Laboratory data

compound	vacancy formation energy (experimental) [eV]
Zr (β (bcc))	1.75
Ni (Fm-3m, fcc)	1.84
Rb (Im-3m, bcc, for Rb)	0.31
Fe (Im-3m, α, ferromagnetic)	1.6
Ag (monovacancy)	1.13
Ag (Fm-3m, fcc)	1.06
Au	0.95
Ta (uncertainty 0.4, possibly spread of several experiments)	2.9